## Fe3O4 (against Fe metal; B site, Fe(II,III), for Fe, 298 K)
Experimental results
isomer shift: 0.67 mm/s

## Na3Fe(CN)5NH3(H2O) (centre shift relative to sodium nitroprusside, low-spin Fe(II), for Fe, 298 K)
Experimental results
isomer shift: 0.26 mm/s

## Fe0.707Ni0.293 (against alpha-Fe, first of two subspectra, for Fe)
Experimental results
isomer shift: -0.029 mm/s

## AlFeF5(H2O)2 (relative to metallic Fe, for Fe, 195 K)
Experimental results
isomer shift: 1.4 mm/s

## FeS2 (Pnnm, marcasite, against 310 stainless steel, for Fe, 298 K)
Experimental results
isomer shift: 0.48 mm/s

## Fe6(OH)12SO4 (green rust two, GR2(SO4), relative to alpha-Fe; Fe(III) site D3; interlayer water omitted from formula, for Fe, 78 K)
Experimental results
isomer shift: 0.47 mm/s

## SnI2 (relative to CaSnO3 at room temperature, for Sn, 77 K)
Experimental results
isomer shift: 3.98 mm/s

## NaSbF6 (relative to 121Sb in SnO2, for Sb, 80 K)
Experimental results
isomer shift: 2 mm/s

## Fe2O3 (powder, ε, orthorhombic, against metallic iron; Fe1 and Fe2 sites, for Fe, 298 K)
Experimental results
isomer shift: 0.36 mm/s

## NaEuF4 (powder, vs EuF3, for Eu, 298 K)
Experimental results
isomer shift: 0.17 mm/s

## ErI3 (129I, relative to ZnTe, for I, 77 K)
Experimental results
isomer shift: -0.29 mm/s

## Ca2.5Ce0.5Zr2Fe3O12 (garnet, relative to alpha-Fe, octahedral site, for Fe, 298 K)
Experimental results
isomer shift: 0.439 mm/s

## K2SbF5 (relative to InSb, for Sb)
Experimental results
isomer shift: -3.94 mm/s

## (Ca0.98Na0.03)(Mg0.68Al0.16Fe0.10Ti0.04)(Si1.77Al0.23)O6 (C2/c, powder, diopside, Fe3+, against alpha-Fe, for Fe, 125 K)
Experimental results
isomer shift: 0.43 mm/s

## Sn2(NCS)I3 (against alpha-Sn, for Sn, 80 K)
Experimental results
isomer shift: 1.69 mm/s

## SbI3 (relative to InSb, for Sb)
Experimental results
isomer shift: -7.4 mm/s